Task: give the experimental result for SiC (α, hexagonal).
Answer: formation enthalpy -70 kJ/mol

Task: give the experimental result for NbC (Fm-3m, B1 (rock salt), 298 K).
Answer: formation enthalpy -140.7 kJ/mol

Q: What formation enthalpy has been measured for ZrC (face-centred cubic, 298 K)?
A: -192 kJ/mol.

Q: What formation enthalpy has been measured for Mo2S3 (from regression of equilibrium data, 298.15 K)?
A: -407.1 kJ/mol.